composition, source, thermal conductivity [W/(m K)]
Si, experimental, 135.2
"SrHfO3 (polycrystal, perovskite, 298 K)", experimental, 5.2
Al (listed as maximum value), experimental, 226
Ag6.5Sb6.5Ge37Te50 (750 K), experimental, 1.5